Measurements on SnI2 (monoclinic, 293 K) yield a density of 5.29 g/cm³.
By experiment, one obtains for TiO2 (I41/amd, anatase, specific gravity) a density of 3.826 g/cm³.